Measured properties

Experiments find that Pt (pure, 293 K) has a thermal conductivity of 70 W/(m K).

Experiment gives Fe (273 K) a thermal conductivity of 72 W/(m K).